Values from experiment

composition, source, density [g/cm³]
"Ru (hcp, 293 K)", measured, 12
Zn(BrO3)2(H2O)6 (Pa-3), measured, 2.6
PbMn3O7(H2O) (cesarolite), measured, 5.3
"Rb0.36Sn2.36Bi11.64Se20 (monoclinic, calculated from X-ray cell)", measured, 7.1
"SiC (β cubic, theoretical density)", measured, 3.2
NaHSO4 (printed as specific gravity), measured, 2.4
"S (S8 molecular solid, 298 K)", measured, 2.1
"Gd2SiO5 (Ce-doped, 298 K)", measured, 6.7
"AgGaSe2 (I-42d, chalcopyrite, 298 K)", measured, 5.7
"BaCeSn2Se6 (orthorhombic, X-ray density)", measured, 6.1
"Al4C3 (R-3m, X-ray density)", measured, 3
"Gd (Im-3m, β (bcc), above 1264 °C)", measured, 7.8